Measured properties

Researchers measured MgO and found that its electronic permittivity is 2.964. When CuBr is measured, the electronic permittivity is 4.4. Researchers measured KBr (Fm-3m, rocksalt, long-wavelength electronic) and found that its electronic permittivity is 2.35. Researchers measured CaCO3 (calcite, extrapolated from visible refractive index, along c) and found that its electronic permittivity is 2.182. When As2S3 (at 0.1 eV, along a) is measured, the electronic permittivity is 9.6. When LiF is measured, the electronic permittivity is 1.92. Researchers measured KAlSi3O8 (orthoclase (adularia), at optical frequencies, along b) and found that its electronic permittivity is 2.33. When GaP (F-43m, zincblende, derived from refractive index data, 300 K) is measured, the electronic permittivity is 9.11.